Experimental results

## HgSe (F-43m, zinc blende, at liquid nitrogen or helium temperature)
Measured results
spin-orbit splitting of the valence band: 0.5 eV

## Ge (at k = 0)
Measured results
spin-orbit splitting of the valence band: 0.3 eV

## CdSnP2 (300 K)
Measured results
spin-orbit splitting of the valence band: 0.1 eV

## InSb
Measured results
spin-orbit splitting of the valence band: 0.81 eV

## AgBr
Measured results
spin-orbit splitting of the valence band: 0.55 eV

## ZnS
Measured results
spin-orbit splitting of the valence band: 0.067 eV

## ZnS (F-43m, zincblende, low temperature)
Measured results
spin-orbit splitting of the valence band: 0.072 eV

## KBr (77 K)
Measured results
spin-orbit splitting of the valence band: 0.44 eV

## CdTe (determined from measurements on (Cd,Mn)Te)
Measured results
spin-orbit splitting of the valence band: 0.948 eV

## AgCl
Measured results
spin-orbit splitting of the valence band: 0.1 eV

## GaSb (30 K)
Measured results
spin-orbit splitting of the valence band: 0.749 eV

## Ge (Fd-3m, diamond)
Measured results
spin-orbit splitting of the valence band: 0.28 eV

## Ge (10 K)
Measured results
spin-orbit splitting of the valence band: 0.297 eV

## GaP (300 K)
Measured results
spin-orbit splitting of the valence band: 0.08 eV

## Si (boron doped, deduced from internal impurity levels of the split-off band)
Measured results
spin-orbit splitting of the valence band: 0.0442 eV

## CdSnAs2 (300 K)
Measured results
spin-orbit splitting of the valence band: 0.5 eV

## GaSb (F-43m, zincblende, 4.2 K)
Measured results
spin-orbit splitting of the valence band: 0.752 eV

## ZnSe (P63mc, wurtzite)
Measured results
spin-orbit splitting of the valence band: 0.42 eV

## AlSb (F-43m, zincblende)
Measured results
spin-orbit splitting of the valence band: 0.676 eV

## Ge (p-type)
Measured results
spin-orbit splitting of the valence band: 0.28 eV

## GaAs (1e+17 carriers per cm³, 300 K)
Measured results
spin-orbit splitting of the valence band: 0.33 eV

## ZnSe (low temperature)
Measured results
spin-orbit splitting of the valence band: 0.403 eV

## AlAs (F-43m, zincblende)
Measured results
spin-orbit splitting of the valence band: 0.29 eV

## CdS (P63mc, wurtzite, low temperature)
Measured results
spin-orbit splitting of the valence band: 0.065 eV

## ZnTe (F-43m, zincblende)
Measured results
spin-orbit splitting of the valence band: 0.92 eV

## GaP (F-43m, zincblende)
Measured results
spin-orbit splitting of the valence band: 0.09 eV

## HgTe (approximate)
Measured results
spin-orbit splitting of the valence band: 1.05 eV

## AlAs (298 K)
Measured results
spin-orbit splitting of the valence band: 0.28 eV

## CdSe (low temperature)
Measured results
spin-orbit splitting of the valence band: 0.416 eV

## CdSiP2 (I-42d, chalcopyrite, 300 K)
Measured results
spin-orbit splitting of the valence band: 0.07 eV

## HgTe (zincblende)
Measured results
spin-orbit splitting of the valence band: 1.08 eV

## InAs (300 K)
Measured results
spin-orbit splitting of the valence band: 0.381 eV